composition, source, refractive index
"(NH4)2SiF6 (at 589 nm, cryptohalite)", measured, 1.369
"BiB3O6 (C2, at 1064 nm, least principal value, 298 K)", measured, 1.757
"Cs2Mn(SO4)2(H2O)6 (at 656 nm, middle principal value)", measured, 1.494
"NH4F (at 589 nm, solid, hexagonal)", measured, 1.315